Experimental results

As measured, BiCl3 (298 K) is found to have a standard entropy of 177 J/(mol K).

FeCl2 (298 K) was studied experimentally, and its standard entropy equals 120 J/(mol K).

As measured, GaS (298 K) is found to have a standard entropy of 57.74 J/(mol K).

As measured, K2O (298.15 K) is found to have a standard entropy of 94.1 J/(mol K).